When LiF is measured, the Debye temperature is 750 K.
When V0.95Fe0.05O2 (from heat capacity at 50-100 K, calorimetric) is measured, the Debye temperature is 800 K.
Researchers measured Te (trigonal, calorimetric) and found that its Debye temperature is 128 K.
When KZnF3 (Pm-3m, perovskite, Hill average of measured single-crystal constants, elastic, 295 K) is measured, the Debye temperature is 437.3 K.
When C (graphite) is measured, the Debye temperature is 431 K.
When Te (hexagonal) is measured, the Debye temperature is 153 K.
Researchers measured Fe0.7Y0.3 (amorphous, Debye-model fit to isomer shift, 4.2-300 K, melt-spun ribbon) and found that its Debye temperature is 465 K.
Researchers measured CaF2 (from measurements near half the Debye temperature) and found that its Debye temperature is 470 K.
When NaCl (from heat capacity at T near half theta, calorimetric) is measured, the Debye temperature is 280 K.
Researchers measured Se (monoclinic, low-temperature limit, approximate, calorimetric) and found that its Debye temperature is 128 K.
When Ca (from measurements near half the Debye temperature) is measured, the Debye temperature is 230 K.
Researchers measured Cu (fitted where Cm = half of 3R, calorimetric) and found that its Debye temperature is 315 K.